Table 8. Energy gap of some solids
Material	$E_g$ (eV)
Hg7InS6Cl5	2.54
Hg	0
Hg3Li	0
HgCr2Se4	0.84
Rb2Hg6S7	1.55
CsHgYSe3	2.54